formula, source, density [g/cm³]
"Pb5S2I6 (monoclinic, calculated from lattice parameters)", experimental, 6.743